For indium hydroxide (In(OH)3), Eg = 5.15 eV.

In2Mo6Te6 is metallic, so its band gap is 0 eV.